Task: give the experimental result for Mg (given as specific gravity, 293 K).
Answer: density 1.74 g/cm³

Task: give the experimental result for ZnAl2Te4 (defect chalcopyrite, structure assignment marked uncertain).
Answer: density 4.95 g/cm³

Q: What density has been measured for NiI2 (hexagonal)?
A: 5.83 g/cm³.

Q: What density has been measured for CuY3.33Pb1.5S7 (monoclinic, calculated from X-ray cell)?
A: 4.966 g/cm³.

Q: What density has been measured for BaTiO3 (perovskite)?
A: 6.04 g/cm³.

Q: What density has been measured for Al2O3 (R-3c, corundum, specific gravity, approximate, sapphire)?
A: 4 g/cm³.

Q: What density has been measured for Cu2As2O7(H2O)3 (triclinic)?
A: 3.7 g/cm³.

Task: give the experimental result for CsH (Fm-3m, rock salt).
Answer: density 3.42 g/cm³

Task: give the experimental result for GaSeCl.
Answer: density 3.54 g/cm³

Q: What density has been measured for Sm4.667S(SiO4)3 (calculated from the X-ray cell)?
A: 6.025 g/cm³.

Task: give the experimental result for LaC2 (β).
Answer: density 5 g/cm³

Task: give the experimental result for Cd (approximate mean of several sources).
Answer: density 8.65 g/cm³

Task: give the experimental result for SiO2 (quartz, specific gravity, gem quartz with mineral inclusions).
Answer: density 2.65 g/cm³

Q: What density has been measured for MnSeO4(H2O)2 (Pbca)?
A: 2.949 g/cm³.

Q: What density has been measured for Al2O3 (R-3c, sapphire, nominal handbook value)?
A: 3.98 g/cm³.

Task: give the experimental result for ZnS (F-43m, sphalerite, natural gem, from specific gravity).
Answer: density 4.09 g/cm³